Measured properties

| formula | Curie temperature [K], experimental |
|---|---|
| TbFe1.2Mn0.8 (Fd-3m, powder, C15 (MgCu2 type)) | 395 |
| (La0.8Ho0.2)2CaMn3O9 | 135 |
| Mn5Ge3 | 294 |
| HgCr1.8In0.2Se4 | 87 |
| SrRuO3 (film, approximate, epitaxial film about 0.1 um thick) | 160 |
| Y3Fe5O12 (garnet, approximate) | 563 |
| La0.5Bi0.5MnO3 (perovskite, glassy ferromagnet, short-range order) | 80 |
| NpAsSe (P4/nmm, ZrSiS type) | 35 |
| Y(Co0.85Al0.15)2 (Laves phase) | 26 |
| La0.8K0.2SrMn2O5 (Pnma, ceramic, brownmillerite, orthorhombic Pnma, oxygen content 5+delta) | 354 |
| Fe0.55Pt0.45 (P4/mmm, film, L1_0, obtained by extrapolation) | 770 |
| EuH2 | 18 |
| CuCr2Te3I | 294 |
| UGa2 (P6/mmm, AlB2 type) | 126 |
| Ga0.7Fe1.3O3 (Pna21, orthorhombic, approximate) | 300 |
| LaFe11.384Mn0.356Si1.26H1.52 (first-order transition) | 290 |